In the laboratory, Ce (Fm-3m, γ, fcc) shows a heat capacity of 6.47 cal/(mol K).